Band-gap energy
- PbBi4Te7: 0.2 eV
- lead bismuth niobate: 2.88 eV
- Pb9Sb8S21: 1.5 eV
- Pb4SCl6: 2.5 eV